Laboratory data

In the laboratory, Ca(OH)2 (P-3m1, portlandite) shows an elastic constant C13 of 8.4 GPa.
According to lab measurements, Mg0.845Fe0.152SiO3 (orthorhombic pyroxene, 298 K) has an elastic constant C13 of 57 GPa.
According to lab measurements, TiO2 (P42/mnm, rutile, 473 K) has an elastic constant C13 of 143 GPa.
According to lab measurements, Y (hexagonal, 298 K) has an elastic constant C13 of 20 GPa.
According to lab measurements, SiO2 (α (trigonal), 298 K) has an elastic constant C13 of 13 GPa.
According to lab measurements, Zn (77 K) has an elastic constant C13 of 55 GPa.
In the laboratory, Al2O3 (sapphire, 298 K) shows an elastic constant C13 of 115 GPa.
In the laboratory, Mg (P63/mmc, hcp, 160 K) shows an elastic constant C13 of 22 GPa.